Values from experiment

YAlO3 (at 1060 nm, Nd-doped laser crystal) by measurement -> refractive index 1.9
ZnS (298 K) by measurement -> refractive index 2.4
CoAl2O4 (Fd-3m, spinel) by measurement -> refractive index 1.8
BaF2 (at 589 nm, cubic, 298 K) by measurement -> refractive index 1.5
TiO2 (film, at 500 nm, electron-beam evaporated) by measurement -> refractive index 2.2
Mg3Nd2(NO3)12(H2O)24 (at 589 nm, hexagonal, in the basal plane) by measurement -> refractive index 1.5
ZnS (infrared) by measurement -> refractive index 2.2
RbClO4 (at 589 nm, orthorhombic, single value) by measurement -> refractive index 1.5
LiNbO3 (R3c, at 650 nm, 0.5 wt% MgO added, in the basal plane, 353 K) by measurement -> refractive index 2.3
RbI (at 632.8 nm) by measurement -> refractive index 1.6
SiO2 (amorphous, at 450 nm) by measurement -> refractive index 1.5
Fe0.333Zn0.667SO4(H2O)7 (Fe:Zn = 1:2, middle principal value) by measurement -> refractive index 1.5